Reported measurements

- C (Fd-3m, polycrystal, diamond): hole mobility (experimental) 480 cm²/(V s)
- Se (amorphous, trap-limited drift mobility, drift, 293 K): hole mobility (experimental) 0.13 cm²/(V s)